According to lab measurements, SiO2 (quartz, longitudinal effect, typical sensor element) has a piezoelectric coefficient d11 of 2.3 pC/N. According to lab measurements, SiO2 (α-quartz) has a piezoelectric coefficient d11 of -2.1 pC/N. In the laboratory, SiO2 (P3221, quartz, thickness expansion mode) shows a piezoelectric coefficient d11 of 2.3 pC/N. In the laboratory, Se shows a piezoelectric coefficient d11 of 63 pC/N. According to lab measurements, SiO2 (quartz, longitudinal charge sensitivity) has a piezoelectric coefficient d11 of 2.3 pC/N. In the laboratory, SiO2 (quartz) shows a piezoelectric coefficient d11 of 2.2 pC/N. According to lab measurements, Sr3TaGa3Si2O14 (Ca3Ga2Ge4O14 type) has a piezoelectric coefficient d11 of 4.9 pC/N.